Hf (hcp, commercially pure, 0.2-3% Zr, 298 K) was studied experimentally, and its heat capacity equals 25.7 J/(mol K).